Reported measurements

formula, source, defect level below the conduction band [meV]
"GaN (shallow donor, N site, strain-free bulk, for O)", experimental, 33.5
"CuInSe2 (donor, for Se vacancy)", experimental, 10
"ZnO (film, donor, tentative assignment, for Zn interstitial)", experimental, 40.2
"ZnS (donor, cation site, for Al)", experimental, 74
"GaP (donor, P site, for Li, 2 K)", experimental, 91
"SnO2 (donor, first ionization of double donor, donor density 3.5e15 cm-3, for O vacancy)", experimental, 35
"Si (donor ground state, for Bi)", experimental, 69
"Ge (donor, neutral, ground state, for P)", experimental, 12.76
"Si (donor, excited state 3p0, for P)", experimental, 5.5
"Ge (substitutional donor, for Sb)", experimental, 10.19
"Si (donor ground state, for Sb)", experimental, 43
"Si (substitutional double donor, neutral state D0 (0/+), for Te)", experimental, 199